Values from experiment

Q: What linear thermal expansion coefficient has been measured for EuB6 (cubic)?
A: 6.84 10⁻⁶/K.

Q: What linear thermal expansion coefficient has been measured for UN (298 K)?
A: 7.52 10⁻⁶/K.

Q: What linear thermal expansion coefficient has been measured for Al2O3 (R-3c, corundum, mean coefficient, along c)?
A: 9 10⁻⁶/K.

Task: give the experimental result for Ni (298 to 373 K).
Answer: linear thermal expansion coefficient 13.7 10⁻⁶/K

Task: give the experimental result for BeO (ceramic, 99.5% purity substrate).
Answer: linear thermal expansion coefficient 8.5 10⁻⁶/K

Q: What linear thermal expansion coefficient has been measured for C (Fd-3m, diamond, 293 to 373 K)?
A: 1.34 10⁻⁶/K.

Q: What linear thermal expansion coefficient has been measured for Ir (powder, 1138 K)?
A: 8.87 10⁻⁶/K.

Task: give the experimental result for ScB2 (average over directions, 293 to 873 K).
Answer: linear thermal expansion coefficient 7.1 10⁻⁶/K

Q: What linear thermal expansion coefficient has been measured for ZrW1.5Mo0.5O8 (sintered at 1080 C for 6 h, 303 to 873 K)?
A: -7.13 10⁻⁶/K.

Q: What linear thermal expansion coefficient has been measured for ZnSe (sphalerite)?
A: 7.1 10⁻⁶/K.

Task: give the experimental result for S (273 to 373 K).
Answer: linear thermal expansion coefficient 64.13 10⁻⁶/K

Q: What linear thermal expansion coefficient has been measured for KGa11O17 (β-alumina type, along a, 298 to 663 K)?
A: 6.4 10⁻⁶/K.

Task: give the experimental result for Al2O3 (ceramic, 99.9% pure, 298 to 1273 K).
Answer: linear thermal expansion coefficient 8 10⁻⁶/K

Task: give the experimental result for SrCO3 (strontianite, along c, 300 K).
Answer: linear thermal expansion coefficient 36.5 10⁻⁶/K

Q: What linear thermal expansion coefficient has been measured for La0.84Sr0.16MnO3 (ceramic, rhombohedral, porous sintered body, 1173 K)?
A: 12.63 10⁻⁶/K.

Q: What linear thermal expansion coefficient has been measured for La0.3Sr0.7CoO3 (oxygen content 3-delta, 293 to 640 K)?
A: 19.6 10⁻⁶/K.